Values from experiment

- CuInSe2 (film, Cu-poor polycrystalline CuInSe2, chemical-bath CdS, S/Se intermixed interface, with CdS, CuInSe2's edge is higher): size of the valence band offset (measured) 0.8 eV
- SrTiO3 (with SnO2, SrTiO3's edge is higher): size of the valence band offset (measured) 0.85 eV
- ZnTe (film, (-1-1-1) face, (111)B orientation, average of both growth orders, lattice mismatched, with HgTe, HgTe's edge is higher): size of the valence band offset (measured) 0.25 eV
- Ga2O3 (Al2O3 by PVD, with Al2O3, Al2O3's edge is higher): size of the valence band offset (measured) 0.86 eV
- InN (wurtzite, nonpolar, nanorod heterostructure, with GaN, InN's edge is higher): size of the valence band offset (measured) 0.8 eV
- ZnTe (amorphous Si on cleaved ZnTe, with Si): size of the valence band offset (measured) 0.85 eV
- Ge ((110) face, Ge grown on cleaved GaAs at 313 C, with GaAs): size of the valence band offset (measured) 0.36 eV
- Ga2O3 (polycrystalline In2O3 by ALD, with In2O3): size of the valence band offset (measured) 0.45 eV
- Si0.7Ge0.3 ((100) face, pseudomorphic, strained alloy on Si substrate, with Si, Si0.7Ge0.3's edge is higher): size of the valence band offset (measured) 0.22 eV
- HfO2 (film, ALD oxide, strained InGaAs on GaAs, with In0.25Ga0.75As, In0.25Ga0.75As's edge is higher): size of the valence band offset (measured) 2.74 eV
- GaAs (with Ge): size of the valence band offset (measured) 0.56 eV
- GaAs (with InAs): size of the valence band offset (measured) 0.35 eV